Measured properties

Measurements on HoPd2Sn (for Ho, 0.34 K) yield an ordered moment of 5.8 μB.
By experiment, one obtains for Fe7S8 (powder, monoclinic 4C pyrrhotite, for Fe, 11 K) an ordered moment of 3.2 μB.
By experiment, one obtains for Mn2.85Ga1.15 (I4/mmm, D0_22, 4d site (MnII), for Mn) an ordered moment of 1.6 μB.
By experiment, one obtains for La0.6Sr0.4FeO2.830 (powder, quenched from 1300 C, for Fe, 10 K) an ordered moment of 3.5 μB.
Measurements on CoCl2 (R-3m, CdCl2 type, for Co) yield an ordered moment of 3 μB.
By experiment, one obtains for DyTiO3 (powder, size; antiparallel to Dy ferromagnetic component, for Ti) an ordered moment of 0.9 μB.
By experiment, one obtains for Fe3Al (A sites, 4 Al and 4 Fe neighbours, for Fe) an ordered moment of 1.5 μB.
Measurements on HoCu2Ge2 (for Ho) yield an ordered moment of 6.5 μB.
By experiment, one obtains for Fe3Al (higher-moment Fe site, for Fe) an ordered moment of 2.1 μB.
By experiment, one obtains for La2CuO4 (strongly dependent on oxygen content, for Cu) an ordered moment of 0.35 μB.
By experiment, one obtains for KMnF3 (perovskite, for Mn) an ordered moment of 5.1 μB.
Measurements on HoNiO3 (P21/c, perovskite, Ni(1) site, for Ni) yield an ordered moment of 1.4 μB.
By experiment, one obtains for Cr (for Cr) an ordered moment of 0.59 μB.
Measurements on Nd3Ni10Co3B2 (Nd a site, for Nd, 1.5 K) yield an ordered moment of 2 μB.
By experiment, one obtains for UPt3 (for U, along b) an ordered moment of 0.02 μB.
Measurements on Fe2O3 (R-3c, α, corundum, approximate, for Fe) yield an ordered moment of 5 μB.